Measured properties

Bi4Ti3O12 was studied experimentally, and its unit cell equals c = 32.84 Å.

LuN (Fm-3m, rocksalt) was studied experimentally, and its unit cell equals a = 4.765 Å.

As measured, CuInS2 (tetragonal) is found to have a unit cell of a = 5.517 Å, c = 11.05 Å.

Ir4Si5 (Rh4Si5 type) was studied experimentally, and its unit cell equals a = 12.359 Å, b = 3.618 Å, c = 5.88 Å.